Measured properties

- AlAsO4 (trigonal (alarsite)): density (measured) 3.32 g/cm³
- Pu3Ga (Pm-3m, β (high temperature), partially ordered AuCu3 type): density (measured) 14.29 g/cm³
- Re (P63/mmc, hcp, 293 K): density (measured) 21.02 g/cm³
- NbI5 (P21/c, monoclinic, calculated from X-ray cell): density (measured) 5.29 g/cm³
- Pb3(CO3)2(OH)2 (powder, pigment, printed as specific gravity): density (measured) 6.7 g/cm³
- PuBr3 (Cmcm, PuBr3 type): density (measured) 6.69 g/cm³
- Ir (fcc, marked uncertain, 298 K): density (measured) 22.42 g/cm³
- ZnSnAs2 (298 K): density (measured) 5.53 g/cm³
- Sr2(BN2)F (orthorhombic, X-ray density): density (measured) 3.933 g/cm³
- TiCl2 (P-3m1): density (measured) 3.13 g/cm³
- P (violet (Hittorf)): density (measured) 2.36 g/cm³
- AgHoSe2 (Fm-3m, NaCl type, cubic solid solution): density (measured) 7.48 g/cm³
- Na4MgCa3Al4(AsO3OH)12(H2O)9 (currierite, hexagonal): density (measured) 3.08 g/cm³
- TiO2 (anatase): density (measured) 3.84 g/cm³
- Mg1.84Fe0.16SiO4 (298 K): density (measured) 3.31 g/cm³
- Zn2.33Sb0.67O4 (Fd-3m, spinel): density (measured) 6.23 g/cm³
- ZnSe: density (measured) 5.265 g/cm³
- TiB2: density (measured) 4.6 g/cm³
- NH4B5O8(H2O)4 (293 K): density (measured) 1.57 g/cm³
- MgTiO3: density (measured) 3.84 g/cm³
- TiC (polycrystal, pyrolytic deposit, composition TiC0.93-0.95N0.01-0.02): density (measured) 4.9 g/cm³
- CaTiSiO5 (sphene): density (measured) 3.5 g/cm³
- Mg(OH)2 (given as specific gravity): density (measured) 2.4 g/cm³
- Cu (isometric, specific gravity of mineral): density (measured) 8.9 g/cm³